Reported measurements

By experiment, one obtains for Hf2Si a density of 11.685 g/cm³.
By experiment, one obtains for Ni3Al a density of 7.25 g/cm³.
Measurements on ZnS (sphalerite, 298 K) yield a density of 4 g/cm³.
Measurements on Ag (approximate average value, 277 K) yield a density of 10.5 g/cm³.